Reported measurements

K2FeF5(H2O) (C2/c) | measured | magnetic order antiferromagnetic
Mn1.90Cr0.10Sb (P4/nmm, Cu2Sb type, below exchange inversion, ferrimagnetic above) | measured | magnetic order antiferromagnetic
RbMnCl3(H2O)2 (Pcca, α) | measured | magnetic order antiferromagnetic
Fe2B (tetragonal) | measured | magnetic order ferromagnetic